By experiment, one obtains for K3PO4 a heat capacity of 164.8 J/(mol K).
Measurements on Zn (P63/mmc, hcp, 293 K) yield a heat capacity of 25 J/(mol K).
By experiment, one obtains for Fe (Armco iron, 298 K) a heat capacity of 25.5 J/(mol K).
By experiment, one obtains for V a heat capacity of 26.6 J/(mol K).
By experiment, one obtains for Al (average value) a heat capacity of 24.8 J/(mol K).
By experiment, one obtains for InBr (Cmcm, 298 K) a heat capacity of 51 J/(mol K).
By experiment, one obtains for Rb (298.15 K) a heat capacity of 31.062 J/(mol K).
Measurements on Ag (298.15 K) yield a heat capacity of 25.41 J/(mol K).
Measurements on Ir (323 K) yield a heat capacity of 24 J/(mol K).
By experiment, one obtains for CaC2 a heat capacity of 64.2 J/(mol K).
By experiment, one obtains for Cu (Fm-3m, polycrystal, fcc, electrodeposited, 99.8% pure, 273 to 373 K) a heat capacity of 24.5 J/(mol K).
By experiment, one obtains for Ti (commercial purity) a heat capacity of 23.9 J/(mol K).
Measurements on NaNO2 (Imm2, orthorhombic, 298 K) yield a heat capacity of 69 J/(mol K).
Measurements on Li (298 K) yield a heat capacity of 24.71 J/(mol K).
By experiment, one obtains for TiN (ceramic, 273 K) a heat capacity of 38.8 J/(mol K).
Measurements on Al (Fm-3m, fcc, 298 K) yield a heat capacity of 24.2 J/(mol K).
By experiment, one obtains for NH4Br (solid, 298 K) a heat capacity of 96 J/(mol K).
By experiment, one obtains for CoS0.89 (298 K) a heat capacity of 44.9 J/(mol K).
By experiment, one obtains for Co (298.15 K) a heat capacity of 25 J/(mol K).
By experiment, one obtains for Se (at STP) a heat capacity of 25.4 J/(mol K).
Measurements on Pu yield a heat capacity of 34.2 J/(mol K).
Measurements on CaSiO3 (wollastonite, 298 K) yield a heat capacity of 86.19 J/(mol K).
Measurements on AlF3 (308 K) yield a heat capacity of 80.4 J/(mol K).
Measurements on CdBr2 (298 K) yield a heat capacity of 77 J/(mol K).